{"formula": "BaTiO3 (ceramic, poled ceramic, not single crystal)", "source": "lab-measured", "piezoelectric coefficient e15 [C/m²]": 11.4}
{"formula": "K0.8Na0.2NbO3 (orthorhombic, poled along [001]C, multidomain, 298 K)", "source": "lab-measured", "piezoelectric coefficient e15 [C/m²]": 7.4}
{"formula": "ZnS (P63mc, wurtzite)", "source": "lab-measured", "piezoelectric coefficient e15 [C/m²]": -0.118}
{"formula": "Bi0.475Na0.4425K0.025Li0.0075Ba0.05TiO3 (ceramic, poled)", "source": "lab-measured", "piezoelectric coefficient e15 [C/m²]": 5.9}